composition, source, core-level binding energy [eV]
"Na (2p3/2, for Na)", experimental, 31